Laboratory data

Cr0.13Fe0.87 (polycrystal, for Cr, 1073 to 1673 K) by measurement -> activation energy of diffusion 55 kcal/mol
Au0.495Cd0.505 (for Au, 713 to 823 K) by measurement -> activation energy of diffusion 26 kcal/mol
Th (α, chemical diffusion, for He, 1173 to 1723 K) by measurement -> activation energy of diffusion 38 kcal/mol
Pb (for Hg, 466 to 573 K) by measurement -> activation energy of diffusion 23 kcal/mol